Laboratory data

## Si3N4 (ceramic, gas-pressure sintered from alpha powder, 2 mol% Y2O3 and 5 mol% MgSiN2 additives)
Measured results
thermal conductivity: 111 W/(m K)

## Ba8Si46 (Pm-3n, clathrate-I, approximate value, 298 K)
Measured results
thermal conductivity: 1.7 W/(m K)

## GdCa4O(BO3)3 (along Z (dielectric axis), 345 K)
Measured results
thermal conductivity: 1.88 W/(m K)

## ZrBe13 (1643 K)
Measured results
thermal conductivity: 35.6 W/(m K)